Researchers measured PbS (intrinsic, 298 K) and found that its electron mobility is 550 cm²/(V s).
Researchers measured GaAs (298 K) and found that its electron mobility is 9200 cm²/(V s).
When In0.94Fe0.06As (film, n-type, low-temperature MBE film, 3.5 K) is measured, the electron mobility is 100 cm²/(V s).
Researchers measured GaAs (bulk, approximate value, 300 K) and found that its electron mobility is 8500 cm²/(V s).
Researchers measured SnO2 (film, 2.1e+20 carriers per cm³, F-doped, textured, U-type) and found that its electron mobility is 37 cm²/(V s).
Researchers measured PbSe and found that its electron mobility is 900 cm²/(V s).
Researchers measured Ge (intrinsic, lattice mobility, drift, 300 K) and found that its electron mobility is 3900 cm²/(V s).
When GaAs (film, single-crystal epitaxial film, n = 1e15 to 1e16 cm-3, 300 K) is measured, the electron mobility is 7000 cm²/(V s).